Experimental results

When GaSe (P-6m2, ε, A1' mode, 298 K) is measured, the highest zone-centre phonon is 308 cm⁻¹.

When MgF2 (P42/mnm, rutile, A2u LO) is measured, the highest zone-centre phonon is 625 cm⁻¹.